Reported measurements

BaTiO3 (at 1064.2 nm, in the basal plane, 298 K) by measurement -> refractive index 2.3379
SiO2 (amorphous, fused silica, approximate) by measurement -> refractive index 1.46
ZnO (P63mc, at 500 nm, wurtzite, larger of the two principal indices) by measurement -> refractive index 2.068
Mg3B2O6 (at 589 nm, greatest principal value, 298 K) by measurement -> refractive index 1.6748
KCl (at 1060 nm, 298 K) by measurement -> refractive index 1.5
LiYF4 (at 546.1 nm, undoped, in the basal plane) by measurement -> refractive index 1.456
Gd2O3 (at 589 nm, B) by measurement -> refractive index 2.04
As2Se3 (amorphous, at 4000 nm, 298 K) by measurement -> refractive index 2.7947
Y2(SO4)3(H2O)8 (at 589 nm, monoclinic, middle principal value) by measurement -> refractive index 1.549
Zn2SiO4 (R-3, at 589 nm, willemite, approximate, in the basal plane) by measurement -> refractive index 1.691
LiGaO2 (at 600 nm, least principal value) by measurement -> refractive index 1.7343
BaSiO3(H2O)6 (at 589.6 nm, orthorhombic, middle principal value) by measurement -> refractive index 1.548
Ca(UO2)2(PO4)2(H2O)8 (at 589 nm, autunite, natural mineral, water content may vary, greatest principal value) by measurement -> refractive index 1.577
Mg(UO2)2(PO4)2(H2O)8 (at 589 nm, least principal value) by measurement -> refractive index 1.559
NaAl3(PO4)2(OH)4 (at 589 nm, brazilianite, biaxial crystal) by measurement -> refractive index 1.609
AgGaSe2 (I-42d, at 10600 nm, chalcopyrite, in the basal plane) by measurement -> refractive index 2.591
Ba3NaSi2B6O13(OH)7 (at 589 nm, garrelsite, least principal value) by measurement -> refractive index 1.62
SrSO4 (at 589 nm) by measurement -> refractive index 1.62
MgCO3 (R-3c, at 589 nm, magnesite, natural sample, probably slightly iron-bearing, in the basal plane) by measurement -> refractive index 1.712
MgAl2(PO4)2(OH)2(H2O)8 (at 589 nm, gordonite, least principal value) by measurement -> refractive index 1.534
NiSO4(H2O)7 (at 486 nm, greatest principal value) by measurement -> refractive index 1.4981
C (diamond) by measurement -> refractive index 2.38
ZnS (film, at 500 nm) by measurement -> refractive index 2.37
ZnS (at 589.3 nm, birefringent uniaxial crystal, in the basal plane) by measurement -> refractive index 2.356